Al2O3 (at 589 nm, sapphire, approximate) | measured | refractive index 1.77
Cu(UO2)2(PO4)2(H2O)8 (at 589 nm, metatorbernite, natural mineral, along c) | measured | refractive index 1.625
TeO2 (at 671 nm, rhombic (tellurite), Li line, greatest principal value) | measured | refractive index 2.35
KCa4F(Si4O10)2(H2O)8 (at 589 nm, apophyllite, along c) | measured | refractive index 1.5365
C (Fd-3m, diamond, average index) | measured | refractive index 2.417
NH4H2PO4 (at 434 nm, along c) | measured | refractive index 1.4894
TiO2 (I41/amd, anatase, visible light, in the basal plane, 300 K) | measured | refractive index 2.55
Ca2BAsO4(OH)4 (at 589 nm, cahnite, along c) | measured | refractive index 1.663